Measured properties

Measurements on RbZnCoF6 (Fd-3m, RbNiCrF6 type) yield a unit cell of a = 10.207 Å.
By experiment, one obtains for (NH4)6Mn3B6P9O36(OH)3(H2O)4 (monoclinic) a unit cell of a = 23.756 Å, b = 14.302 Å, c = 12.324 Å.
Measurements on HgBa2Ca3Cu4O10 (P4/mmm, tetragonal, oxygen content 10+delta) yield a unit cell of a = 3.854 Å, c = 19.006 Å.
By experiment, one obtains for YBa2Cu3O7 (orthorhombic, oxygen content given only as 6+δ, δ > 0.5) a unit cell of a = 3.822 Å, b = 3.891 Å, c = 11.677 Å.
By experiment, one obtains for Ca9Ni(PO4)6F2 (apatite) a unit cell of a = 9.364 Å, c = 6.87 Å.
By experiment, one obtains for Al2O3 (hexagonal, 298 K) a unit cell of a = 4.759 Å.
By experiment, one obtains for CaGe (orthorhombic) a unit cell of a = 4 Å, b = 4.58 Å, c = 10.84 Å.
By experiment, one obtains for Cr2GeC (211 MAX phase) a unit cell of a = 2.95 Å, c = 12.08 Å.
By experiment, one obtains for FeSbS (E0_7 type) a unit cell of a = 10 Å, b = 5.9 Å, c = 6.7 Å.
Measurements on Sr3ZnNb2O9 (ceramic, hexagonally ordered perovskite) yield a unit cell of a = 5.66 Å, c = 6.95 Å.
Measurements on CsBr (Pm-3m, CsCl type) yield a unit cell of a = 4.289 Å.
Measurements on SiO2 (β-tridymite, hexagonal) yield a unit cell of a = 5.03 Å, c = 8.22 Å.
Measurements on (NH4)2MnI2Cl2 (I4/mmm, K2NiF4 type) yield a unit cell of a = 5.102 Å, c = 17.71 Å.
Measurements on UN2 (cF12) yield a unit cell of a = 5.32 Å.
Measurements on CuFeSe2 (Pm-3m, eskebornite) yield a unit cell of a = 5.53 Å.
By experiment, one obtains for NaNdTiO4 (P4/nmm) a unit cell of a = 3.755 Å, c = 12.848 Å.
Measurements on Pb3Bi2S6 (lillianite) yield a unit cell of a = 4.104 Å, b = 13.535 Å, c = 20.451 Å.
By experiment, one obtains for RbAlF4 (H0_8 type) a unit cell of a = 3.63 Å, c = 6.27 Å.
Measurements on UAsTe (I4/mmm, UGeTe type) yield a unit cell of a = 4.148 Å, c = 17.256 Å.
By experiment, one obtains for EuHCl (P4/nmm, PbFCl type) a unit cell of a = 4.074 Å, c = 6.896 Å.
Measurements on Na6Ca2(SO4)2Si6Al6O24 (haüyne) yield a unit cell of a = 9.082 Å.
By experiment, one obtains for FeGe (P6/mmm, hexagonal) a unit cell of c = 4.054 Å.
Measurements on Pt5Se4 (luberoite) yield a unit cell of a = 6.584 Å, b = 4.602 Å, c = 11.1 Å.
By experiment, one obtains for Ti0.884Ga0.116 (P63/mmc, cph (αTi)) a unit cell of a = 2.92 Å, c = 4.668 Å.
By experiment, one obtains for YbGeSe3 (triclinic) a unit cell of a = 8.34 Å, b = 8.54 Å, c = 11.68 Å.
Measurements on KCrO3F (I41/a, H0_4 type) yield a unit cell of a = 5.47 Å, c = 12.92 Å.
Measurements on Co (fcc) yield a unit cell of a = 3.561 Å.
By experiment, one obtains for Lu2PbS4 (orthorhombic, short axis c) a unit cell of b = 14.07 Å.
By experiment, one obtains for FeTiO3 (R-3, ilmenite) a unit cell of a = 5.09 Å, c = 14.07 Å.
Measurements on BaMoO4 (I41/a, scheelite) yield a unit cell of a = 5.62 Å, c = 12.82 Å.
By experiment, one obtains for Pb2Gd8Si6O26 (apatite) a unit cell of a = 9.54 Å, c = 6.95 Å.
By experiment, one obtains for Pa (I4/mmm, bct, 291 K) a unit cell of a = 3.945 Å, c = 3.24 Å.